Reported measurements

According to lab measurements, CoCrNi (polycrystal) has a Young's modulus of 231 GPa.

According to lab measurements, LaPdBi (polycrystal, half-Heusler, spark plasma sintered) has a Young's modulus of 83 GPa.

In the laboratory, Al2O3 (ceramic, translucent, 99% Al2O3 with 0.1% MgO, porosity below 0.5%, 298 K) shows a Young's modulus of 410 GPa.

According to lab measurements, ZnCu2 has a Young's modulus of 99.665 GPa.

In the laboratory, Cr shows a Young's modulus of 259 GPa.

In the laboratory, BeO (ceramic, nominal, density 2.85 g/cm3, not fully dense) shows a Young's modulus of 345 GPa.

According to lab measurements, Ta (293 K) has a Young's modulus of 188.2 GPa.

In the laboratory, Ru shows a Young's modulus of 431 GPa.

According to lab measurements, ZnS (polycrystal, Irtran 2, hot-pressed, 523 K) has a Young's modulus of 73 GPa.

According to lab measurements, Cu0.706Zn0.294 (polycrystal, 293 K) has a Young's modulus of 100.6 GPa.

In the laboratory, Cu shows a Young's modulus of 112.5 GPa.

According to lab measurements, Ba0.95Ca0.05TiO3 (ceramic, poled, 97 wt% BaTiO3 - 3 wt% CaTiO3) has a Young's modulus of 122 GPa.